Task: give the experimental result for CaMgSi2O6 (clinopyroxene, 298 K).
Answer: Grüneisen parameter 1.1

Q: What Grüneisen parameter has been measured for AgCl?
A: 2.1.